composition	linear thermal expansion coefficient (measured) [10⁻⁶/K]
SiO2 (amorphous, sintered fused silica ceramic, 293 to 1273 K)	0.51
YBa2Cu3O7 (approximate, along c, 300 K)	20
Gd (P63/mmc, α, hcp, along a, 373 K)	9.1
PuC (cubic)	10.7
Ti0.497Ni0.503 (austenite, shape-memory fiber)	11
Pu (373 K)	57.97
SiO2 (amorphous, 170 K)	-0.11
Pu (δ, 583 to 725 K)	-11.3
Ca12Mg6Fe2Al2Si24O72 (augite, natural mineral, perpendicular to b and c, from principal values, along a*, 298 K)	4.42
La0.6Nd0.4MgAl11O19 (ceramic, highest value)	10.53
LaCoO3 (approximate value, 1273 K)	21
Pu (ε, mean value)	36.4